Experimental results

composition, source, unit cell
"NaBH4 (Fm-3m, cubic, 298 K)", lab-measured, a = 6.151 Å
"Mo6Co7 (R-3m, D8_5)", lab-measured, "a = 4.761 Å, c = 25.58 Å"
Hg(CN)2 (tetragonal), lab-measured, "a = 9.643 Å, c = 8.88 Å"
"Ge3N4 (Fd-3m, γ, spinel)", lab-measured, a = 8.213 Å
"Cr2Ti (Fd-3m, C15)", lab-measured, a = 6.943 Å
CuK2(PO3)4, lab-measured, "a = 10.924 Å, b = 12.227 Å, c = 7.9 Å"
"CeRh3 (Pm-3m, Cu3Au type)", lab-measured, a = 4.012 Å
Fe0.5Ni0.5Sb2 (loellingite), lab-measured, "a = 5.642 Å, b = 6.44 Å, c = 3.385 Å"
"Na0.4003Ca0.5997Mg0.3202Fe0.6798Si2O6 (pyroxene, synthetic)", lab-measured, "a = 9.733 Å, b = 8.899 Å, c = 5.269 Å"
CsCaF3 (perovskite), lab-measured, a = 4.522 Å
"CaCO3 (P63/mmc, vaterite, hexagonal subcell, Z = 2)", lab-measured, "a = 4.13 Å, c = 8.49 Å"
"GdB6 (Pm-3m, CaB6 type)", lab-measured, a = 4.106 Å
"Ti0.185Mn0.815 (R-3m, TiMn4, rhombohedral (hexagonal axes))", lab-measured, "a = 11.003 Å, c = 19.446 Å"
Ca48Mg16Al3(BO3)15(CO3)18(SiO4)12Cl2(OH)6(H2O)3 (harkerite), lab-measured, a = 29.53 Å
"MnCrO3 (triclinically distorted ilmenite type, triclinic cell, high-pressure synthesis)", lab-measured, "a = 5.113 Å, b = 5.385 Å, c = 4.991 Å"
TlHgAs3S6 (simonite), lab-measured, "a = 5.948 Å, b = 11.404 Å, c = 15.979 Å"